Values from experiment

Si (intrinsic Si, for Co, 1573 K) was studied experimentally, and its solid solubility equals 3.3e+16 per cm³.
Si (at high temperature near the melting point, for P) was studied experimentally, and its solid solubility equals 1.3e+21 per cm³.
Si (for Pd, 1473 K) was studied experimentally, and its solid solubility equals 4e+15 per cm³.
Si (for Cu, 873 K) was studied experimentally, and its solid solubility equals 2e+15 per cm³.
As measured, Si (total As, exceeds electrically active concentration; read from graph, for As, 1282 K) is found to have a solid solubility of 1.5e+21 per cm³.
SiC (solubility limit, for Sb) was studied experimentally, and its solid solubility equals 8e+15 per cm³.
CdTe (total Au, melt doped, Cd pressure 9e-3 atm, for Au, 1173 K) was studied experimentally, and its solid solubility equals 9.2e+19 per cm³.
Si (electrically active concentration, for As, 1373 to 1423 K) was studied experimentally, and its solid solubility equals 4e+20 per cm³.
GaAs (approximate, vapor source, for Cd, 1173 K) was studied experimentally, and its solid solubility equals 2e+19 per cm³.
Si (maximum equilibrium (retrograde) solubility, for B) was studied experimentally, and its solid solubility equals 6e+20 per cm³.
As measured, GaAs (GaAs heavily doped with Te or Zn, approximate, for Li, 1073 K) is found to have a solid solubility of 2.3e+19 per cm³.
As measured, Si (maximum, for Sb, 1598 K) is found to have a solid solubility of 7e+19 per cm³.
As measured, Si (for Cu, 1373 K) is found to have a solid solubility of 9e+17 per cm³.
Si (for Mn, 1473 K) was studied experimentally, and its solid solubility equals 1.5e+16 per cm³.
As measured, SiC (P63mc, 6H, at above 2500 C, for Au) is found to have a solid solubility of 1e+17 per cm³.
As measured, Si (saturated, at the melting point, for N, 1693 K) is found to have a solid solubility of 5e+15 per cm³.
Ge (maximum, approximate, for Hg) was studied experimentally, and its solid solubility equals 1.5e+16 per cm³.
As measured, Ge (for Ni, 1073 K) is found to have a solid solubility of 3e+15 per cm³.
As measured, InAs (Zn and S co-doped, Zn/S = 1:1, for Zn + S, 1173 K) is found to have a solid solubility of 2.2e+21 per cm³.
Ge (maximum, for In) was studied experimentally, and its solid solubility equals 6e+18 per cm³.
GaAs (for Zn, 1273 K) was studied experimentally, and its solid solubility equals 4.5e+20 per cm³.
SiC (film, (000-1) face, epitaxial growth on (000-1) face, for B, 2073 K) was studied experimentally, and its solid solubility equals 4e+19 per cm³.
InAs (co-doped, Zn/S = 3:1, for Zn+S, 1173 K) was studied experimentally, and its solid solubility equals 5.8e+20 per cm³.
Si (electrically active Ti, for Ti, 1373 K) was studied experimentally, and its solid solubility equals 6e+13 per cm³.